Experimental results

## Zn (P63/mmc, hcp, 293 K)
Measured results
thermal conductivity: 112 W/(m K)

## Si3N4 (ceramic, hot-pressed, typical value)
Measured results
thermal conductivity: 35 W/(m K)